formula & method & monoclinic angle β [°] \\
\hline
Cu3(CO3)2(OH)2 (azurite) & experiment & 92.33 \\
Na3Zr2Si2PO12 (powder, monoclinic NASICON) & experiment & 123.71 \\
Cu2AlBO5 (distorted ludwigite type, P21/a setting) & experiment & 97.71 \\
VO(SO4)(H2O)5 (minasragrite) & experiment & 110.9 \\
Ba(N3)2(H2O)1.5 & experiment & 93.1 \\
Na2CsP3O9(H2O)2 & experiment & 102.31 \\
Cu2S (chalcocite, monoclinic) & experiment & 116.35 \\
Pu (β, phase stable above 125 C) & experiment & 92.13 \\
Zn3(PO4)2 (β) & experiment & 125.73 \\
K(UO2)2(SO4)(OH)3(H2O) (zippeite) & experiment & 104.1 \\
PdGeS3 (monoclinic) & experiment & 106.58 \\
HfO2 (monoclinic) & experiment & 99.2 \\
K2ZrF6 (monoclinic) & experiment & 90.3 \\
Zn(PO3)2 (polymorph with the short 4.96 A c axis) & experiment & 108.49 \\
BaAlF5 (γ) & experiment & 90.8 \\
LiBaCrF6 (LiBaCrF6 type) & experiment & 90.72 \\
Sr2CaWO6 (powder, perovskite) & experiment & 90.15 \\
Sr(IO3)2 (monoclinic) & experiment & 132.62 \\
Rb0.33MnO2 ((2,4) tunnel structure) & experiment & 91.29 \\
NiSO4(H2O) (dwornikite) & experiment & 117.8 \\
CuPb4(SO4)O2(OH)4(H2O) (elyite) & experiment & 100.45 \\
NaVPO4F (monoclinic) & experiment & 102.31 \\
Pb2TeO5 (ottoite) & experiment & 91.33 \\
Pt3Ge (monoclinic) & experiment & 90.06 \\
Pb9As13S28 (liveingite, monoclinic) & experiment & 90.13 \\
Eu3Al2As4 (monoclinic, 200 K) & experiment & 90.023 \\
Ca2Fe9O13 & experiment & 99.2 \\
IrI3 (AlCl3 type, stacking disordered) & experiment & 108 \\
NiWO4 (powder, wolframite) & experiment & 90.03 \\
AlH(SeO3)2(H2O)2 & experiment & 106.28 \\
NaAlBP2O7(OH)3 (monoclinic) & experiment & 117.26 \\
Pb2As2O5 (paulmooreite) & experiment & 108.8 \\